Li2O has a 8.0 eV energy gap.

For Li2CdSiS4, the energy gap is 3.76 eV.